| Crystal | E_g (eV) |
|---|---|
| Cu₃Pt | 0 |
| LaPt₄Ge₁₂ | 0 |